La3Ni2B2N3 (synthesized at high pressure) by measurement -> superconducting temperature 15 K
Bi2Sr2CaCu2O8 (film, Bi-2212, annealed 870 C 3 h in air, quenched from 650 C; transition width 9.4 K) by measurement -> superconducting temperature 85 K